Reported measurements

As measured, Nb4AlC3 (ceramic) is found to have a Vickers hardness of 2.6 GPa. As measured, Al2O3 (R-3c, sapphire) is found to have a Vickers hardness of 22.5 GPa. K2SO4 was studied experimentally, and its Vickers hardness equals 1.502 GPa. Al2O3 (ceramic, approximate, fine-grained engineering ceramic) was studied experimentally, and its Vickers hardness equals 22 GPa. SiC (ceramic, 6H, hot pressed, 1 kg load, 92% 6H with minor polytypes) was studied experimentally, and its Vickers hardness equals 22.5 GPa. As measured, Ce (γ, fcc, 298 K) is found to have a Vickers hardness of 0.235 GPa. As measured, Ta4AlC3 is found to have a Vickers hardness of 5.1 GPa. As measured, Tl is found to have a Vickers hardness of 0.029 GPa.